Measured properties

Experiments find that (NH4)3GaF6 (cubic, 298 K) has a density of 2.1 g/cm³.
Experiment gives KAlSi2O6 (I41/a, leucite, calculated from X-ray cell) a density of 2.472 g/cm³.
Experiments find that PbSiO3 (Pc, alamosite) has a density of 6.49 g/cm³.
Experiment gives Mn3TeO6 (R-3, Mg3TeO6 type) a density of 5.31 g/cm³.
Experiments find that Al3(UO2)(PO4)3(OH)2(H2O)13 (moreauite, monoclinic) has a density of 2.64 g/cm³.
Experiment gives MgAl2O4 (Fd-3m, spinel, initial density before shock) a density of 3.58 g/cm³.
Experiments find that Rb4Nb11O30 (R-3m, rhombohedral) has a density of 4.4 g/cm³.
Experiment gives Sb2S3 (amorphous) a density of 4.21 g/cm³.
Experiments find that Fe (P63/mmc, hcp, equation-of-state fit extrapolated to zero pressure) has a density of 8.332 g/cm³.
Experiment gives Ca3SiO5 (P-1, powder, T2 triclinic, X-ray density, 955 K) a density of 3.071 g/cm³.
Experiments find that DyAl (cubic) has a density of 6.298 g/cm³.
Experiments find that PbMo0.5W0.5O4 (tungstenian wulfenite (chillagite), natural mineral, specific gravity, W:Mo about 1:1) has a density of 7.5 g/cm³.
Experiments find that Re (printed as specific gravity) has a density of 21.02 g/cm³.
Experiment gives ZnPS3 (monoclinic) a density of 3.18 g/cm³.
Experiments find that Cu6GeWSe8 (polycrystal, hexagonal, calculated from lattice parameters) has a density of 6.087 g/cm³.
Experiment gives Bi3Te2S (P-3m1, sulphotsumoite, from X-ray cell) a density of 8.03 g/cm³.